Measured properties

- U3Cu3Sn4 (I-43d, polycrystal, Y3Au3Sb4 type): Néel temperature (lab-measured) 14 K
- Dy (upper limit of helical order): Néel temperature (lab-measured) 179 K
- NaFeF3: Néel temperature (lab-measured) 90 K
- TlMnF4(H2O) (canted, weak ferromagnetism): Néel temperature (lab-measured) 8.1 K
- Fe2O3 (R-3c, hematite, weakly ferromagnetic (canted) from 250 to 950 K): Néel temperature (lab-measured) 950 K
- Ce0.91La0.09: Néel temperature (lab-measured) 10 K
- Ca0.75La0.25MnO3: Néel temperature (lab-measured) 165 K
- FeO (Fm-3m, NaCl type, real samples are iron-deficient): Néel temperature (lab-measured) 198 K